Measured properties

According to lab measurements, GaN (film, optical threshold, n-type m-plane, tentative assignment to C, for C) has a defect level below the conduction band of 3.3 eV.
In the laboratory, C (Fd-3m, diamond, donor, isolated N, approximate, for N) shows a defect level below the conduction band of 1.7 eV.
According to lab measurements, Si (acceptor, thermal emission energy, for vacancy-oxygen pair (A-center)) has a defect level below the conduction band of 0.18 eV.
In the laboratory, GaAs (film, EL2 deep donor (double donor), upper level, n-type OMVPE-grown, As antisite assignment most probable, for As antisite) shows a defect level below the conduction band of 0.74 eV.
In the laboratory, Si (donor, interstitial Zr, for Zr) shows a defect level below the conduction band of 0.41 eV.
In the laboratory, Ge (double donor, (+/2+), for self-interstitial) shows a defect level below the conduction band of 0.08 eV.
In the laboratory, Si (ion-implanted impurity, for Hg) shows a defect level below the conduction band of 0.35 eV.
According to lab measurements, Ge (shallow donor, ionisation energy, for Sb) has a defect level below the conduction band of 0.0098 eV.